Reported measurements

| formula | magnetic anisotropy constant [MJ/m³], experimental |
|---|---|
| BaFe12O19 (P63/mmc, magnetoplumbite (M-type)) | 0.35 |
| Co (hexagonal, 298 K) | 0.45 |
| Fe (Im-3m, α) | 0.048 |
| MnBi (P63/mmc, α (low-temperature phase), 300 K) | 1.6 |
| Fe3O4 (150 K) | -0.004 |
| Co0.100Ni0.900 (K1; composition converted from mass %, 293 K) | 0.0016 |
| Fe0.15Co0.25Ni0.6 (K1, 293 K) | -0.0026 |
| Li0.5Fe2.5O4 (spinel, 298 K) | -0.008 |
| CrO2 (P42/mnm, rutile, uniaxial K1, c easy axis, along c) | 0.025 |
| Zn0.30Fe2.70O4 (K1, 90 K) | -0.021 |
| Co (P63/mmc, hcp) | 0.41 |
| Sm0.5Y2.5ScFe4O12 (garnet, K1, in 2.2 T field, field dependent, 77 K) | -0.016 |
| LuCo4B (K1, 4.2 K) | -0.4 |
| Li0.5Fe2.5O4 (spinel, 300 K) | -0.0084 |
| Co0.25Ni0.5Fe0.25 (nominal composition, 298 K) | 0.0004 |
| Fe0.35Ni0.65 (fcc, K1; nominal composition, 571 K) | 0.00096 |